Measured properties

composition & method & bulk modulus [GPa] \\
\hline
BN (c-BN) & experiment & 399 \\
MgSiO3 (perovskite, adiabatic, with pressure derivative 4, 300 K) & experiment & 262 \\
H2O (ice I, adiabatic, 257 K) & experiment & 8.7 \\
Na (0 K) & experiment & 7.8 \\